Laboratory data

[measured] In2Bi (300 K): resistivity = 70 μΩ cm
[measured] Cd (conductivity, wire, 373 K): resistivity = 9.8 μΩ cm
[measured] Ni0.81Fe0.19 (demagnetized state, 298 K): resistivity = 22 μΩ cm
[measured] Cu (standard annealed, 293 K): resistivity = 1.7 μΩ cm
[measured] Tl (printed as conductivity, 273 K): resistivity = 14 μΩ cm
[measured] Pt0.783W0.078Re0.039Ni0.061Cr0.035Y0.004 (solid-solution alloy, composition converted from wt%): resistivity = 73 μΩ cm
[measured] Gd (P63/mmc, hcp, 293 K): resistivity = 134 μΩ cm
[measured] Ni0.724Cr0.215Al0.041Fe0.020 (annealed 400 C 1 h, nominal composition converted from wt%): resistivity = 120 μΩ cm